Reported measurements

formula, source, optical gap [eV]
"TeO2 (amorphous, bulk glass)", measured, 3.79
"Zn(OH)F (direct transition assumed, UV-Vis Tauc plot, 298 K)", measured, 3.6
"In2O3 (film, direct allowed, 74.3 nm thick, O2 pressure 7E-5 mbar, annealed at 360 C, Tauc plot)", measured, 3.62
"WS2 (monolayer, A exciton energy, absorbance, 10 K)", measured, 2.12
"ZnO (P63mc, film, wurtzite, sol-gel polycrystalline film, annealed at 600 C, optical transmittance)", measured, 3.27
"SnO2 (film, F-doped, conducting coating on glass, transmittance and reflectance spectra)", measured, 3.75
"Cu29.66Zn9.88Sn11.60Mg2.39S10.23Se36.24 (film, kesterite, composition from EDS, Tauc plot, 298 K)", measured, 1.06
Ta2O5 (optical absorption), measured, 4.2
"CdTe (film, cubic, CdCl2 treated, electroplated at 55 C, Tauc plot)", measured, 1.5
"KBiO3(H2O)1.45 (direct transition fit, diffuse reflectance)", measured, 2.1
"MoO3 (amorphous, film, direct Tauc plot, as-deposited, oxygen-deficient, sputtered, transmittance)", measured, 3.07
"TiO2 (P42/mnm, film, rutile, indirect fit, predominantly rutile film deposited at 800 °C, Tauc plot)", measured, 3.02
"Si (amorphous, film, CVD film, post-hydrogenated in hydrogen plasma)", measured, 1.55
"Ba2LaBiO6 (powder, diffuse reflectance)", measured, 1.77
NiO (bulk value), measured, 3.95
"CdS (film, cubic, direct, annealed in N2-O2 at 380 C, Tauc plot from transmittance, 300 K)", measured, 2.28
BiTeBr (light polarised E parallel to c), measured, 0.55
"CdS (film, as-deposited by chemical bath, UV-visible transmission)", measured, 2.44
"AlB12 (α, tetragonal, optical absorption, 300 K)", measured, 1.96
"Zn3In2S6 (hexagonal, 77 K)", measured, 2.88
"Na2IrO3 (C2/m, onset of Mott gap, approximate)", measured, 0.34
"Sr2MgWO6 (absorption onset, approximate)", measured, 3.6
"Bi24O31Br10 (powder, monoclinic, Tauc plot with exponent 1/2 (indirect form), hydrothermal nanosheet powder, UV-Vis diffuse reflectance Tauc)", measured, 2.72
"As2S3 (amorphous, film, photon energy at absorption coefficient 10^3 cm-1, optical absorption)", measured, 2.45